ZnS (F-43m, sphalerite) | measured | Debye temperature 310 K
Na (from Bloch-Gruneisen description of resistivity, resistivity) | measured | Debye temperature 202 K
AlN (P63mc, wurtzite, calorimetric, 298 K) | measured | Debye temperature 1010 K
Ti (P63/mmc, hcp, approximate value) | measured | Debye temperature 365 K
Zn (from data near half the Debye temperature, calorimetric) | measured | Debye temperature 250 K
TaNb2HfZrTi (Im-3m, polycrystal, bcc, calorimetric) | measured | Debye temperature 194 K
Li (resistivity) | measured | Debye temperature 363 K
Sn (extrapolated to infinite temperature) | measured | Debye temperature 160 K
CsBr (Pm-3m, CsCl structure, near 0 K, elastic, 0 K) | measured | Debye temperature 149.5 K
Zn (from anisotropic mean square displacement at 4.2-47 K, two-temperature Debye model, along c) | measured | Debye temperature 149 K
Ni (approximate value) | measured | Debye temperature 390 K
BP | measured | Debye temperature 1187 K
K (from low-temperature T^3 heat capacity, calorimetric) | measured | Debye temperature 91 K
Ag2Te (P2/m, α, monoclinic, 80 K) | measured | Debye temperature 150 K
CsOs2O6 (β-pyrochlore) | measured | Debye temperature 232 K
(ZrO2)0.88(Y2O3)0.12 (Fm-3m, fluorite, Hill average from single-crystal constants, elastic, 298 K) | measured | Debye temperature 557.3 K